Q: What thermal conductivity has been measured for SiO2 (quartz, along a, 298 K)?
A: 6.5 W/(m K).

Task: give the experimental result for SiC (773 K).
Answer: thermal conductivity 67 W/(m K)

Task: give the experimental result for Ti4AlN2.9 (lattice part, Wiedemann-Franz electronic part subtracted, 298 K).
Answer: thermal conductivity 9.2 W/(m K)

Q: What thermal conductivity has been measured for LaAlO3 (ceramic, 1073 K)?
A: 1.9 W/(m K).